Measured properties

Experiments find that EuZn13 (Fm-3c, NaZn13 type, for Eu) has an effective paramagnetic moment of 7.5 μB.
Experiments find that MnO (Fm-3m, manganosite, for Mn) has an effective paramagnetic moment of 5.9 μB.
Experiment gives K2TcBr6 (Fm-3m, K2PtCl6 type, for Tc) an effective paramagnetic moment of 4.1 μB.
Experiment gives Ni (fit above 950 K, for Ni) an effective paramagnetic moment of 1.8 μB.
Experiments find that Ni(N2H4)2(NO3)2 (for Ni) has an effective paramagnetic moment of 2.8 μB.
Experiment gives Yb3S4 (for Yb, 298 K) an effective paramagnetic moment of 3.4 μB.
Experiments find that (NH4)2Mn(SO4)2(H2O)6 (for Mn) has an effective paramagnetic moment of 5.9 μB.
Experiment gives Tm (above Neel temperature, for Tm) an effective paramagnetic moment of 7.6 μB.